When Au (polycrystal) is measured, the shear modulus is 27.96 GPa.